Values from experiment

| formula | reflectance [%], experimental |
|---|---|
| C (P63/mmc, at 550 nm, graphite, along c) | 6.8 |
| Ag (at 619.9 nm) | 94.4 |
| KFe2S3 (Cmcm, at 700 nm, rasvumite, R1, polished section) | 20.7 |
| Ti (film, at 250 nm, vapour-deposited on aluminium foil, 80-100 nm thick, read from smooth curve, 298 K) | 18.3 |
| Ag0.75Al0.25 (film, at 379 nm, β, 298 K) | 63 |
| SiC ((0001) face, at 10200 nm, approximate) | 6 |
| Ca2Fe2O5 (at 589 nm) | 14.95 |
| MnO(OH) (at 580 nm, manganite, greatest principal value) | 20.7 |
| NiAsS (at 600 nm, gersdorffite, natural mineral, mean of measurements, in air) | 45.9 |
| Fe3O4 (magnetite, rounded value) | 21 |
| Te (P3121, at 460 nm, trigonal, along c) | 68.1 |
| Si (at 590.4 nm) | 35.7 |